composition, source, heat of fusion [kJ/mol]
Na3AlF6 (β), experimental, 115
"N2 (P63/mmc, β, hexagonal)", experimental, 0.721
Cs2SO4 (hexagonal), experimental, 36.4
Pb (cubic), experimental, 4.8
Li2CO3, experimental, 44.77
AgI (α), experimental, 9.41
LaBr3, experimental, 53.97
CsBr, experimental, 23.66
MnO, experimental, 43.96
"Cu (Fm-3m, fcc)", experimental, 13
RbF, experimental, 22.98
Ba, experimental, 7.66
Na2S2, experimental, 7.45
KNO2, experimental, 9.9
CO2 (solid), experimental, 7.95
Na2SO4, experimental, 23.85
AsF5, experimental, 11.3
NaCN, experimental, 8.79
Na2O2, experimental, 24.5
BaCl2, experimental, 15.8
CsH, experimental, 10.26
YCl3, experimental, 31.5
NiS, experimental, 30.962
Ti, experimental, 14.3
Li2SO4, experimental, 7.74
Hg (solid), experimental, 2.343
"Cu(NO3)2(H2O)6 (incongruent, melts in its own crystal water forming trihydrate)", experimental, 36.4
Tl, experimental, 4.312
Mo (bcc), experimental, 35.6
HoBr3, experimental, 50.2
TaBr5 (monoclinic), experimental, 44.77
"KI (Fm-3m, B1)", experimental, 24